{"formula": "CuMgSb (cubic fluorite-like)", "source": "experimental", "unit cell": "a = 6.15 Å"}
{"formula": "Pr0.5Sr0.5Mn0.9Fe0.1O3 (powder, orthorhombic perovskite, 298 K)", "source": "experimental", "unit cell": "a = 5.38 Å, b = 5.43 Å, c = 7.71 Å"}
{"formula": "NiSb2 (marcasite, 298 K)", "source": "experimental", "unit cell": "c = 3.84 Å"}
{"formula": "Li4BN3H10 (I213, body-centred cubic, 298 K)", "source": "experimental", "unit cell": "a = 10.67 Å"}
{"formula": "Gd2S3 (α)", "source": "experimental", "unit cell": "b = 15.3 Å, c = 3.93 Å"}
{"formula": "LiMnO2 (powder, monoclinic)", "source": "experimental", "unit cell": "a = 5.44 Å, b = 2.81 Å, c = 5.39 Å"}
{"formula": "La2O3 (H-type, hexagonal, 2373 K)", "source": "experimental", "unit cell": "a = 4.06 Å, c = 6.43 Å"}
{"formula": "PtV (B19)", "source": "experimental", "unit cell": "a = 4.41 Å, b = 2.69 Å, c = 4.77 Å"}
{"formula": "K3P (P63/mmc, Na3As type)", "source": "experimental", "unit cell": "a = 5.69 Å, c = 10.05 Å"}
{"formula": "Mn3B4 (orthorhombic)", "source": "experimental", "unit cell": "b = 12.86 Å, c = 2.96 Å"}
{"formula": "Ta11Ge4Te22 (orthorhombic)", "source": "experimental", "unit cell": "c = 3.85 Å"}
{"formula": "PbSO4 (anglesite (barite type), 298 K)", "source": "experimental", "unit cell": "a = 8.48 Å, b = 5.4 Å, c = 6.96 Å"}